{"formula": "Rb (Im-3m, bcc (A2), for Rb-Rb, 293 K)", "source": "lab-measured", "bond length [Å]": 4.94}
{"formula": "Cu12Sb4S13 (I-43m, tetrahedrite, Cu(1)-S(2), for Cu-S)", "source": "lab-measured", "bond length [Å]": 2.34}
{"formula": "S (Fddd, α (yellow), orthorhombic A17, for S-S, 298 K)", "source": "lab-measured", "bond length [Å]": 2.04}
{"formula": "Ag2S (P21/c, acanthite (beta), shortest Ag-S, Ag(1) site, for Ag-S)", "source": "lab-measured", "bond length [Å]": 2.49}
{"formula": "Cs2Pt(CN)4F0.19 (Immm, for Pt-Pt, 298 K)", "source": "lab-measured", "bond length [Å]": 2.886}
{"formula": "NdN (for Nd-N)", "source": "lab-measured", "bond length [Å]": 2.57}
{"formula": "Po (Pm-3m, α, for Po-Po, 313 K)", "source": "lab-measured", "bond length [Å]": 3.366}
{"formula": "UNiCuSi2 (I4/mmm, ThCr2Si2 type, for U-(Ni,Cu))", "source": "lab-measured", "bond length [Å]": 3.136}
{"formula": "PuAl2 (Fd-3m, Cu2Mg type, Al-rich, for Pu-Pu)", "source": "lab-measured", "bond length [Å]": 3.398}
{"formula": "MnZrF6(H2O)5 (average, B-site F of ZrF8 dodecahedron, for Zr-F)", "source": "lab-measured", "bond length [Å]": 2.03}
{"formula": "Ba1.14Mo8O16 (Mo1-O3 edge, distorted cluster, for Mo-O)", "source": "lab-measured", "bond length [Å]": 1.931}
{"formula": "Pb (Fm-3m, fcc, for Pb-Pb, 300 K)", "source": "lab-measured", "bond length [Å]": 3.49}